When Al2O3 (R-3c, ceramic, corundum, 1400 K) is measured, the thermal conductivity is 5.8 W/(m K).

When Ti2AlC (211 MAX phase, lattice part, electronic part subtracted via Wiedemann-Franz, 300 K) is measured, the thermal conductivity is 26 W/(m K).

When Ca5(PO4)3(OH) is measured, the thermal conductivity is 0.72 W/(m K).

Researchers measured TlCl (Pm-3m, 300 K) and found that its thermal conductivity is 0.75 W/(m K).

Researchers measured Au0.703Cu0.297 (273 K) and found that its thermal conductivity is 55.824 W/(m K).

Researchers measured FeSi2 (300 K) and found that its thermal conductivity is 4 W/(m K).

Researchers measured Si0.9Ge0.1 (film, approximate value, thin film, 323 K) and found that its thermal conductivity is 10 W/(m K).

When Pd (1200 K) is measured, the thermal conductivity is 102 W/(m K).

When C (Fd-3m, diamond, isotopically purified 12C, 100 K) is measured, the thermal conductivity is 41000 W/(m K).

When Al2O3 (ceramic, α, 99% alumina ceramic, density 3.90 g/cm3, 293 K) is measured, the thermal conductivity is 25.2 W/(m K).

Researchers measured Mg0.78Fe0.22SiO3 (polycrystal, bronzite, average over crystal orientations, 298 K) and found that its thermal conductivity is 4.16 W/(m K).

Researchers measured Cu (498 K) and found that its thermal conductivity is 398 W/(m K).

Researchers measured Si3N4 (ceramic, β, reaction-bonded and post-sintered high-conductivity ceramic with sintering additives, 523 K) and found that its thermal conductivity is 100 W/(m K).

Researchers measured Si3N4 (ceramic, sintered, mean over range, 300 to 1260 K) and found that its thermal conductivity is 17 W/(m K).

When Pb0.5In0.5 (approximate, alloy composition given in wt%, 77 K) is measured, the thermal conductivity is 9.1 W/(m K).

When Si (film, n-type polysilicon, doping dependent) is measured, the thermal conductivity is 29 W/(m K).

When Y2O3 (ceramic, black, 99% pure, H2-treated, 0.5-4% porosity, 773 K) is measured, the thermal conductivity is 10.2 W/(m K).

Researchers measured ThO2 (sample density 9.1 g/cm3, 300 K) and found that its thermal conductivity is 13 W/(m K).

Researchers measured LaSi3N5 (ceramic) and found that its thermal conductivity is 4.1 W/(m K).

Researchers measured MgO (400 K) and found that its thermal conductivity is 32.4 W/(m K).

Researchers measured KCl and found that its thermal conductivity is 6.52 W/(m K).

Researchers measured Cr (298 K) and found that its thermal conductivity is 90.3 W/(m K).

When BN (film, hexagonal, 2.1 nm thick, suspended, CVD, in the basal plane, 300 K) is measured, the thermal conductivity is 223 W/(m K).

When Zr (polycrystal, 293 K) is measured, the thermal conductivity is 22.8 W/(m K).